Reported measurements

PrN (Fm-3m, NaCl type, for Pr) by measurement -> effective paramagnetic moment 3.57 μB